Values from experiment

Si3N4 | lab-measured | unit cell a = 7.75 Å
ThOS (P4/nmm, PbFCl type) | lab-measured | unit cell c = 6.72 Å
Ca2SiO4 (β (monoclinic), stabilised with 0.25% Cr2O3) | lab-measured | unit cell a = 5.51 Å, b = 6.77 Å, c = 9.33 Å
UGaIr (P-62m, Fe2P type) | lab-measured | unit cell c = 3.94 Å
MgHPO4(H2O)3 (newberyite) | lab-measured | unit cell a = 10.21 Å, b = 10.68 Å, c = 10.01 Å
Mg3BPO7 (α (orthorhombic)) | lab-measured | unit cell b = 4.88 Å
BaVS3 (P63/mmc, hexagonal, 298 K) | lab-measured | unit cell a = 6.72 Å, c = 5.61 Å
(NH4)3Co(NO2)6 (Fm-3) | lab-measured | unit cell a = 10.8 Å
LaAuPb (P63/mmc, powder, CaIn2 type) | lab-measured | unit cell a = 4.82 Å, c = 7.84 Å
TlCuF3 (I4/mcm, tetragonal distorted perovskite) | lab-measured | unit cell a = 6.08 Å, c = 7.87 Å
Ti5Re4Pd (Pm-3m, CsCl type) | lab-measured | unit cell a = 3.11 Å
Na2LaSiO4(OH) (Pnma setting) | lab-measured | unit cell c = 6.81 Å
Tl0.409Rb0.409Fe1.563Se2 (I4/m, powder, I4/m Fe-vacancy-ordered 245 phase, majority phase in phase-separated crystals, along c, 500 K) | lab-measured | unit cell c = 14.4 Å
Au2Pb (Fd-3m, powder, cubic Laves, 298 K) | lab-measured | unit cell a = 7.91 Å
Cu2SnS3 (tetragonal) | lab-measured | unit cell a = 5.41 Å
GeBi8Te13 (trigonal) | lab-measured | unit cell a = 4.36 Å, c = 132.68 Å